Q: What zone-centre LO phonon has been measured for AgI (β, E1, 80 K)?
A: 124 cm⁻¹.

Q: What zone-centre LO phonon has been measured for Al0.24Ga0.76N (film, E1, partially relaxed on GaN, in the basal plane)?
A: 790 cm⁻¹.